Experimental results

As measured, NaF (2s, for Na) is found to have a core-level binding energy of 65.7 eV.
Si (2p3/2, for Si) was studied experimentally, and its core-level binding energy equals 99.34 eV.
Eu2(SO4)3(H2O)8 (3d3/2, relative to vacuum level, for Eu) was studied experimentally, and its core-level binding energy equals 1171.5 eV.
Sr (4p1/2, for Sr) was studied experimentally, and its core-level binding energy equals 21.3 eV.